Laboratory data

formula	resistivity (measured) [μΩ cm]
MoSi2 (298 K)	25
Pt (293 K)	11
TiB2 (P6/mmm, C32 hexagonal)	9
Fe0.942Si0.058	45
Na (273 K)	4.3
Ni (film, electroplated, as deposited)	7
C8.3ICl1.08 (conductivity, stage 1, in the basal plane, 300 K)	11
ZrSi2 (film, typical value for thermally formed silicide)	35